RbVI3 (for V) was studied experimentally, and its ordered moment equals 1.44 μB.
As measured, Cs2MnCl4 (I4/mmm, α (low-temperature, K2NiF4 type), for Mn, 4.2 K) is found to have an ordered moment of 4.9 μB.
As measured, Nd2Mo2O7 (pyrochlore, low temperature, for Mo) is found to have an ordered moment of 1.3 μB.
As measured, NdMn0.42Ge2 (Cmcm, CeNiSi2 type, for Nd, 4.2 K) is found to have an ordered moment of 1.55 μB.
As measured, Dy2Co7B3 (1b site, for Dy, 2 K) is found to have an ordered moment of 8.2 μB.
RbVBr3 (P63/mmc, hexagonal, extrapolated to 0 K, for V) was studied experimentally, and its ordered moment equals 1.5 μB.
ErP (NaCl type, low temperature, for Er) was studied experimentally, and its ordered moment equals 5.7 μB.
Nd2Co9.8Fe4.2B (g site, for Nd, 293 K) was studied experimentally, and its ordered moment equals 1.8 μB.
As measured, BiFeO3 (perovskite, for Fe) is found to have an ordered moment of 3.7 μB.
EuSe (Fm-3m, NaCl type, extrapolated to 0 K, for Eu) was studied experimentally, and its ordered moment equals 6.96 μB.
As measured, Mn3Zn0.99N (polycrystal, antiperovskite, M_PTE phase, Mn II site, for Mn, 90 K) is found to have an ordered moment of 1.32 μB.
As measured, YCo3FeB (6i site, for Co, 300 K) is found to have an ordered moment of 0.6 μB.
As measured, URu2Si2 (low temperature ordered moment, for U) is found to have an ordered moment of 0.03 μB.
CrTe (P63/mmc, NiAs type, for Cr) was studied experimentally, and its ordered moment equals 2.45 μB.
As measured, ErFe2Ni (powder, same on 3b, 6c and 18h sites, in basal plane, for Fe, 300 K) is found to have an ordered moment of 2.16 μB.
As measured, RbNiCl3 (extrapolated to 0 K, for Ni) is found to have an ordered moment of 1.3 μB.
As measured, Nd2Fe17N2.4 (18f site, for Fe, 295 K) is found to have an ordered moment of 1.5 μB.
YBa2Cu2.94Fe0.06O6.3 (saturation, M2 site (Cu2 planes), site average with Fe, for Cu) was studied experimentally, and its ordered moment equals 0.54 μB.
As measured, ErMn2 (P63/mmc, C14, for Er) is found to have an ordered moment of 7.72 μB.
As measured, YMnO3 (orthorhombic, helical magnetic structure, for Mn) is found to have an ordered moment of 3.1 μB.
MnO (for Mn) was studied experimentally, and its ordered moment equals 4.8 μB.
As measured, Y2Co14B (e site, for Co, 4.2 K) is found to have an ordered moment of 0.66 μB.
As measured, Ni2MnGa (tetragonal martensite, extrapolated to 0 K by fit, for Mn) is found to have an ordered moment of 2.83 μB.
As measured, Ni3Mn (ordered alloy, approximate, for Mn) is found to have an ordered moment of 3.2 μB.
Ba5Co5FO13 (10H, tetrahedral Co4+ site, for Co) was studied experimentally, and its ordered moment equals 2.5 μB.
Nd (one of two listed moments, for Nd, 4.2 K) was studied experimentally, and its ordered moment equals 1.8 μB.
As measured, Y6(Fe0.2Mn0.8)23 (powder, f2 site, sign gives direction, for Mn, 77 K) is found to have an ordered moment of 0.87 μB.
MnNi3 (ordered alloy, average Ni moment, for Ni) was studied experimentally, and its ordered moment equals 0.3 μB.
ErRh4B4 (z-component, low-temperature saturated, for Er) was studied experimentally, and its ordered moment equals 5.6 μB.
As measured, FeF2 (P42/mnm, for Fe, 23 K) is found to have an ordered moment of 4 μB.
As measured, SeNiO3 (Pnma, powder, perovskite, for Ni, 2.3 K) is found to have an ordered moment of 2.11 μB.
MnAu (distorted CsCl type, for Mn) was studied experimentally, and its ordered moment equals 3.5 μB.